Measured properties

Measurements on CaMgSi2O6 (C2/c, diopside, Ca-O(3) bond, shorter pair, for Ca-O) yield a bond length of 2.56 Å.
By experiment, one obtains for NiP2 (C2/c, PdP2 type, two of four bonds, for Ni-P, 298 K) a bond length of 2.205 Å.
By experiment, one obtains for FeVO4 (Cmcm, CrVO4-type (FeVO4-II), for V-O) a bond length of 1.652 Å.
By experiment, one obtains for Ca2Al2SiO7 (gehlenite, tetrahedral Al site, four equal bonds, for Al-O) a bond length of 1.785 Å.
Measurements on YBa2Cu3O6.91 (Pmmm, orthorhombic, Ba-O(1), for Ba-O) yield a bond length of 2.739 Å.
By experiment, one obtains for CuF2(H2O)2 (for Cu-O) a bond length of 1.94 Å.
Measurements on Li2Pt(OH)6 (P-31m, for Pt-O) yield a bond length of 2.105 Å.
By experiment, one obtains for Ca(OH)2 (P-3m1, portlandite, Cd(OH)2 type, for O-H) a bond length of 0.984 Å.
By experiment, one obtains for KV(SO4)2 (R-3, for V-O, 143 K) a bond length of 1.996 Å.
Measurements on Cu15Si4 (shortest of several distances, for Cu-Si) yield a bond length of 2.38 Å.
By experiment, one obtains for Sr2MnGaO4.78F1.22 (P4/mmm, powder, tetragonal perovskite, equatorial, for Mn-O) a bond length of 1.9278 Å.
By experiment, one obtains for Mg2SiO4 (Pnma, forsterite, Mg2-O3', two longer bonds, for Mg-O) a bond length of 2.208 Å.
Measurements on Pr (hexagonal (α), for Pr-Pr) yield a bond length of 3.662 Å.
By experiment, one obtains for Gd33Fe67 (amorphous, for Gd-Gd) a bond length of 3.47 Å.
By experiment, one obtains for Yb3Fe5O12 (Ia-3d, garnet, dodecahedral site, shorter of two distances, for Yb-O) a bond length of 2.335 Å.
By experiment, one obtains for Si3N4 (β (hP14), for Si-N) a bond length of 1.72 Å.
Measurements on Na2O2 (P-62m, for O-O) yield a bond length of 1.495 Å.
Measurements on Mg(OH)2 (brucite, for Mg-O) yield a bond length of 2.1003 Å.
By experiment, one obtains for Fe2O3 (R-3c, α, shorter of two Fe-O distances, for Fe-O) a bond length of 1.945 Å.
By experiment, one obtains for InTe (I4/mcm, TlSe type, tetrahedral In, for In-Te) a bond length of 2.78 Å.
By experiment, one obtains for In2O3 (Mn2O3 type, for In-O) a bond length of 2.15 Å.
Measurements on HgSb4S8 (C2/c, livingstonite, for Hg-S) yield a bond length of 2.35 Å.
Measurements on LaGe2 (I41/amd, α-ThSi2 type, for Ge-Ge) yield a bond length of 2.4 Å.
Measurements on FeSe (NiAs type, for Fe-Se) yield a bond length of 2.57 Å.
Measurements on LiMoO2AsO4 (As5+, shortest of four, refinement with R 3.95, for As-O) yield a bond length of 1.681 Å.
Measurements on Ti3SiC2 (312 MAX phase, for Ti-Si) yield a bond length of 2.696 Å.
By experiment, one obtains for Ir (fcc, for Ir-Ir, 298 K) a bond length of 2.71 Å.
By experiment, one obtains for Mg2SiO4 (Pnma, forsterite, Si-O(1) bond, for Si-O, 298 K) a bond length of 1.614 Å.
Measurements on Os (for Os-Os) yield a bond length of 2.68 Å.
Measurements on Gd9.33(SiO4)6O2 (apatite, mean around non-silicate oxygen, 3-coordinated by Gd, for Gd-O) yield a bond length of 2.23 Å.
Measurements on TiO2 (Pbca, brookite, shortest of the distorted octahedron's distances, for Ti-O) yield a bond length of 1.87 Å.
Measurements on Ca2P2O7 (β, average, terminal O, anion with 131° P-O-P angle, for P-O) yield a bond length of 1.51 Å.